| compound | magnetic order, experimental |
|---|---|
| MnGa (tetragonally distorted CsCl type) | ferromagnetic |